Laboratory data

Researchers measured NbO (NaCl type, defect or distorted structure) and found that its unit cell is a = 4.21 Å.

Researchers measured Na2HPO4(H2O)7 (monoclinic) and found that its unit cell is b = 11 Å.

When Fe0.099Mg0.9O (Fm-3m, rock-salt, Fe3+ 0.002 per formula unit) is measured, the unit cell is a = 4.225 Å.

When PdH0.607 (Fm-3m, β (fcc Pd lattice), 293 K) is measured, the unit cell is a = 4.025 Å.

When La0.83Sr0.17MnO3 (orthorhombic perovskite) is measured, the unit cell is a = 5.547 Å, b = 7.79 Å, c = 5.502 Å.

When Y6FeGe2S14 (hexagonal) is measured, the unit cell is a = 9.76 Å.

Researchers measured TiH2 (δ (fcc), hydrogen-saturated, H/M = 2.0) and found that its unit cell is a = 4.424 Å.

Researchers measured MnAl3 (orthorhombic) and found that its unit cell is b = 12.42 Å.

Researchers measured Sb2TeSe2 (R-3m, tetradymite type) and found that its unit cell is a = 4.115 Å.

Researchers measured Sm0.8Bi1.2O3 (Fm-3m, fluorite) and found that its unit cell is a = 5.518 Å.

Researchers measured Yb4NiB13 (P4/mnc, 298 K) and found that its unit cell is c = 7.377 Å.

When Ag7GeSe5I (cubic, 250 K) is measured, the unit cell is a = 11.026 Å.

When ZrSe2 (P-3m1, C6 (CdI2 type), Zr-rich, Zr excess 0.05 to 0.08, 298 K) is measured, the unit cell is a = 3.76 Å, c = 6.15 Å.

Researchers measured Pt3.4O4 (Pm-3n, NaxPt3O4 type) and found that its unit cell is a = 5.612 Å.

Researchers measured Rh2O3 (II, orthorhombic Pbna, 298 K) and found that its unit cell is c = 7.241 Å.

When Ca2Al2O5 (orthorhombic, prepared at 2500 MPa) is measured, the unit cell is a = 5.41 Å, b = 14.45 Å, c = 5.23 Å.

Researchers measured Ba24Si100 (P4132, 298 K) and found that its unit cell is a = 14.069 Å.

Researchers measured TlFeP2O7 (NaFeP2O7 (I) type) and found that its unit cell is a = 7.513 Å, b = 9.987 Å, c = 8.259 Å.

Researchers measured (PbS)1.12VS2 (monoclinic misfit layer, VS2 sublattice) and found that its unit cell is b = 5.718 Å.

Researchers measured GaMnScS4 (olivine type) and found that its unit cell is a = 12.796 Å, b = 7.426 Å, c = 6.086 Å.

When NaFeO2 (R-3m, α) is measured, the unit cell is a = 3.027 Å, c = 16.12 Å.

Researchers measured MnSe (P63/mmc, powder, NiAs type, 4.2 K) and found that its unit cell is a = 3.87 Å, c = 6.3 Å.

When MgMoO4(H2O)5 (triclinic) is measured, the unit cell is a = 6.529 Å, b = 10.706 Å, c = 6.341 Å.

Researchers measured RbF (Fm-3m, cubic NaCl) and found that its unit cell is a = 5.652 Å.